Measured properties

- Na3ZrF7 (congruent): melting point (measured) 850 °C
- ZnS: melting point (measured) 1645 °C
- Dy (β, bcc): melting point (measured) 1407 °C
- YB12 (cubic): melting point (measured) 2200 °C
- LiBO2(H2O)8: melting point (measured) 47 °C
- Ba: melting point (measured) 726.2 °C
- Al2O3 (R-3c, corundum, ruby, lightly Cr-doped): melting point (measured) 2050 °C
- HfO2 (approximate): melting point (measured) 2800 °C
- AgNO3: melting point (measured) 212 °C
- Au3Zr: melting point (measured) 1560 °C
- NH4NO3 (cubic): melting point (measured) 169.6 °C
- Cu2HgSnSe4 (congruent): melting point (measured) 708 °C
- Li2ZrCl6: melting point (measured) 535 °C
- Nd14Ge2B8O37 (incongruent, approximate): melting point (measured) 1320 °C
- Pt3Hf: melting point (measured) 2130 °C
- ZnSiAs2 (I-42d, chalcopyrite): melting point (measured) 1096 °C
- HgAu3 (incongruent): melting point (measured) 421 °C
- YGe: melting point (measured) 1650 °C
- YBa2Cu3O7 (incongruent (peritectic), in air, oxygen deficient): melting point (measured) 1020 °C
- RbHSO4: melting point (measured) 208 °C
- Ta9Si2: melting point (measured) 2500 °C
- Cs2Sn3S11 (monoclinic, incongruent): melting point (measured) 436 °C
- FeAl (B2): melting point (measured) 1250 °C
- CsCdCl3: melting point (measured) 553 °C
- BaTi4O9 (incongruent): melting point (measured) 1446 °C
- InTe (tetragonal): melting point (measured) 692 °C
- WC: melting point (measured) 2850 °C
- Ca2SiO4 (α): melting point (measured) 2150 °C
- B4C (approximate): melting point (measured) 2425 °C
- RuZr (Pm-3m, CsCl type): melting point (measured) 2100 °C
- ICN: melting point (measured) 146.7 °C
- N2O (solid): melting point (measured) -90.9 °C